Cr₃B₄ is a metal, with no band gap. What is the band gap of CdCr₂S₄? It is 1.6 eV.